Experimental results

Ni45Co5Mn31Ga19 (martensite) | measured | magnetic order ferromagnetic
DyPtSn | measured | magnetic order antiferromagnetic
NiWO4 (ferromagnetic chains, antiferromagnetic alignment of layers) | measured | magnetic order antiferromagnetic
Co2NbAl | measured | magnetic order ferromagnetic